- Al2O3 (ceramic, sintered, specific gravity 3.6-3.7): linear thermal expansion coefficient (experimental) 7.2 10⁻⁶/K
- GaAs (zincblende, 300 K): linear thermal expansion coefficient (experimental) 5.9 10⁻⁶/K
- AgCl (rocksalt): linear thermal expansion coefficient (experimental) 32.4 10⁻⁶/K
- Sn: linear thermal expansion coefficient (experimental) 21.42 10⁻⁶/K
- MnCr2O4 (spinel, listed for 800 °C): linear thermal expansion coefficient (experimental) 6.8 10⁻⁶/K
- ZrW2O8 (cubic, hydrothermal powder, average across the structural transition, 298 to 773 K): linear thermal expansion coefficient (experimental) -5.8 10⁻⁶/K
- C (Fd-3m, diamond, type IIA): linear thermal expansion coefficient (experimental) 1.02 10⁻⁶/K
- KTaO3: linear thermal expansion coefficient (experimental) 6.8 10⁻⁶/K
- AlSb (F-43m, zincblende): linear thermal expansion coefficient (experimental) 4.88 10⁻⁶/K
- ThO2 (Fm-3m, fluorite): linear thermal expansion coefficient (experimental) 9.4 10⁻⁶/K
- TiO2 (polycrystal, 298 to 773 K): linear thermal expansion coefficient (experimental) 8.22 10⁻⁶/K
- SrO: linear thermal expansion coefficient (experimental) 13.1 10⁻⁶/K
- Eu2O3: linear thermal expansion coefficient (experimental) 7.02 10⁻⁶/K
- TiO2 (typical value, in the basal plane): linear thermal expansion coefficient (experimental) 6.8 10⁻⁶/K
- HgTe (F-43m, zincblende, 75 K): linear thermal expansion coefficient (experimental) 1.22 10⁻⁶/K
- Fe (725 K): linear thermal expansion coefficient (experimental) 16.61 10⁻⁶/K